## Gd3Ga5O12 (garnet)
Experimental results
density: 7.02 g/cm³

## K5P3O10 (298 K)
Experimental results
density: 2.54 g/cm³

## W0.5N (R-3m, film, δ_R^V, X-ray density from approximate composition)
Experimental results
density: 9 g/cm³

## MnS (γ)
Experimental results
density: 3.28 g/cm³

## B2O3 (amorphous, vitreous, 298 K)
Experimental results
density: 1.844 g/cm³

## Eu2CuS3 (orthorhombic)
Experimental results
density: 5.85 g/cm³

## MoS2 (molybdenite, 299 K)
Experimental results
density: 4.998 g/cm³

## U3Si (ε, body-centred tetragonal, theoretical density)
Experimental results
density: 15.58 g/cm³

## K2Te (Fm-3m, fluorite)
Experimental results
density: 2.51 g/cm³

## CuO (given as specific gravity)
Experimental results
density: 6.4 g/cm³

## Ca3Fe4(AsO4)4(OH)6(H2O)3 (mazapilite, natural mineral)
Experimental results
density: 3.582 g/cm³

## Pt (polycrystal, melted, annealed, 298 K)
Experimental results
density: 21.45 g/cm³

## K2HfF6
Experimental results
density: 4.76 g/cm³

## NH4MgPO4(H2O) (dittmarite, calculated crystallographic density)
Experimental results
density: 2.19 g/cm³

## LaB6 (X-ray density, nominal MB6)
Experimental results
density: 4.711 g/cm³

## NiTe2 (melonite)
Experimental results
density: 7.575 g/cm³

## Na4Sn3S8 (monoclinic, directly measured)
Experimental results
density: 3.23 g/cm³

## LiAlSi2O6 (spodumene)
Experimental results
density: 3.1 g/cm³

## Cu0.528Zn0.472 (741 K)
Experimental results
density: 8.068 g/cm³

## K2CuCl4(H2O)2 (P42/mnm, mitscherlichite, artificial material, specific gravity)
Experimental results
density: 2.41 g/cm³

## Am
Experimental results
density: 13.787 g/cm³

## Ca2SiO4 (β (larnite), 298 K)
Experimental results
density: 3.338 g/cm³

## ThO2 (Fm-3m, fluorite, theoretical (fully dense))
Experimental results
density: 10 g/cm³

## NiSO4(H2O)6 (tetragonal, 298 K)
Experimental results
density: 2.07 g/cm³